Laboratory data

compound	microindentation hardness (lab-measured) [GPa]
Nb2O5	7
ZrB2 (ceramic)	22